Experimental results

| formula | bond length [Å], measured |
|---|---|
| Ga2Sn2S5 (Sn1 site, shortest of three bonds, for Sn-S) | 2.63 |
| CuSO4(H2O)5 (water H2O(7), second H, for O-H) | 0.97 |
| Rb5Zr4F21 (average, ZrF8 irregular antiprism site, for Zr-F) | 2.13 |
| Zr70Ni10Pt20 (icosahedral quasicrystal, for Zr-Zr) | 3.28 |
| Ni4B3 (orthorhombic (oP28), shorter of two B-B distances in chains, for B-B) | 1.73 |
| AlSb (F-43m, zincblende, for Al-Sb) | 2.656 |
| GaN (film, cubic, shorter of two split first-shell distances, other at 2.20 A, for Ga-N) | 1.95 |
| Al2Si2O5(OH)4 (P1, kaolinite, mean over octahedral site Al(4), for Al-O) | 1.91 |
| Tl0.95Ba2Nd0.5Ca0.5Cu2O6.86 (apical Tl-O(2), for Tl-O) | 2.056 |
| Na2ZnCl4(H2O)3 (P31m, for Na-Cl) | 2.8 |
| USi2 (I41/amd, α, body-centered tetragonal, for Si-Si) | 2.29 |
| Bi2Al4O9 (Pbam, shortest Al-O, to bridging O in Al2O7 unit, for Al-O) | 1.717 |
| ZnSiP2 (I-42d, chalcopyrite, for Si-P, 298 K) | 2.254 |
| (NH4)2SbBr6 (K2PtCl6 superstructure, Sb(V) octahedron, for Sb-Br) | 2.564 |
| LiNbO3 (shorter of two Li-O distances, for Li-O, 298 K) | 2.068 |
| Na3(PO2NH)3(H2O)4 (P21/c, for P-O) | 1.5 |
| CoTe2 (Pnn2, marcasite, for Co-Te) | 2.5815 |
| PtP2 (Pa-3, pyrite type, for P-P, 298 K) | 2.172 |
| CaAg2Ge2 (I4/mmm, ThCr2Si2 type, for Ge-Ge) | 2.43 |
| Ca3Al2Si3O12 (Ia-3d, garnet, mean over the polyhedron, for Al-O) | 1.93 |
| FeF2 (P42/mnm, rutile, mean over the MX6 octahedron, for Fe-F) | 2.08 |
| Tl2O3 (Ia-3, Tl2O3 type, for Tl-O) | 2.25 |
| Xe (solid, for Xe-Xe) | 4.34 |
| Gd2Cl3 (C2/m, Gd2Cl3 type, shared edges of Gd6 octahedra, for Gd-Gd) | 3.37 |